RbF
Bandgap: 10.3 eV

BaCuSeF
Bandgap: 3.0 eV